Measured properties

As measured, Zn2P2O7 (α, bridging O, averaged over three anions, for P-O) is found to have a bond length of 1.57 Å.
As(CN)3 (for As-C) was studied experimentally, and its bond length equals 1.97 Å.
Li2CrO4 (R-3, phenacite structure, for Cr-O) was studied experimentally, and its bond length equals 1.653 Å.
Co (hexagonal, for Co-Co) was studied experimentally, and its bond length equals 2.5 Å.